compound	superconducting temperature (experimental) [K]
Nb3Sn (film, approximate value for thin-film sample)	16
ErBa2Cu3O7 (orthorhombic Y123 type, oxygen content 7-x)	92